Laboratory data

## Lu
Experimental results
density: 9.8 g/cm³

## CaAl2Si2O8 (P6/mmm, dmisteinbergite)
Experimental results
density: 2.7 g/cm³

## Y3Al5O12 (garnet, Nd-doped)
Experimental results
density: 4.5 g/cm³

## Ag (polycrystal, as-cast)
Experimental results
density: 10 g/cm³

## CaCO3 (calcite)
Experimental results
density: 2.7 g/cm³

## Zn (average specific gravity)
Experimental results
density: 7.1 g/cm³

## Bi4TeS3 (gruenlingite)
Experimental results
density: 8.1 g/cm³

## Cu (polycrystal, oxygen-free copper, 298 K)
Experimental results
density: 8.9 g/cm³